Experimental results

Task: give the experimental result for Cr5Ru3.
Answer: superconducting temperature 2.1 K

Task: give the experimental result for Nb3Ge (film, highest-Tc specimen, sputtered or CVD).
Answer: superconducting temperature 21.3 K

Q: What superconducting temperature has been measured for Mg10Ir19B16 (I-43m, approximate)?
A: 5 K.

Task: give the experimental result for Nb3Au.
Answer: superconducting temperature 11.5 K

Q: What superconducting temperature has been measured for Be (mean of repeated cooldowns)?
A: 0.02266 K.

Q: What superconducting temperature has been measured for Mo3Os (Pm-3n, A15)?
A: 12.65 K.

Task: give the experimental result for YbBa2Cu3O7 (onset; nominal O7).
Answer: superconducting temperature 93 K

Q: What superconducting temperature has been measured for Sr3Rh4Sn13 (Pr3Rh4Sn13 type, cP40)?
A: 4.3 K.

Q: What superconducting temperature has been measured for Bi2Sr2CaCu2O8 (Bi-2212, overdoped, hole doping 0.225)?
A: 62 K.

Task: give the experimental result for La1.85Sr0.15CuO4 (maximum over Sr content, x about 0.15).
Answer: superconducting temperature 38 K

Q: What superconducting temperature has been measured for Mo4Pt (Pm-3n, A15)?
A: 4.56 K.

Q: What superconducting temperature has been measured for RuSr1.5Ca0.5PbCu2O8 (polycrystal, 1212 type, tetragonal, zero resistance, oxygen-deficient (8-delta), annealed at 890 C)?
A: 20 K.

Task: give the experimental result for HoBa2Cu3O7 (film, epitaxial (001) MOCVD film on LaAlO3, oxygen annealed).
Answer: superconducting temperature 90 K

Task: give the experimental result for URu2Si2 (ultraclean, residual resistivity ratio above 700).
Answer: superconducting temperature 1.4 K

Q: What superconducting temperature has been measured for La (hcp)?
A: 4.9 K.

Q: What superconducting temperature has been measured for Bi2Sr2Ca2Cu3O10 (ceramic, Bi2223, approximate, sintered without oxygen annealing, cation nonstoichiometric)?
A: 105 K.